Laboratory data

As measured, Li0.5Fe2.5O4 (spinel, tetrahedral A site, for Fe) is found to have a hyperfine field of 51.8 T.
As measured, Ni0.99Au0.01 (dilute Au in Ni, quenched from 1173 K, for Au, 16 K) is found to have a hyperfine field of 29 T.
GdFeB4 (Gd site, for Gd, 4.2 K) was studied experimentally, and its hyperfine field equals 33.6 T.
Co (dilute Fe-57 impurity in Co foil, extrapolated to 0 K, for Fe, 0 K) was studied experimentally, and its hyperfine field equals 31.2 T.
Fe (dilute impurity in iron host, for Se) was studied experimentally, and its hyperfine field equals 69 T.
Y3Fe5O12 (Ia-3d, garnet, octahedral a site, more intense of two a-site components, for Fe, 300 K) was studied experimentally, and its hyperfine field equals 49 T.
As measured, Fe5Ge3 (P63/mmc, β, B8_2, 2c site, for Fe, 298 K) is found to have a hyperfine field of 21.1 T.
As measured, FePd (P4/mmm, L1_0, ordered, for Fe, 298 K) is found to have a hyperfine field of 26.8 T.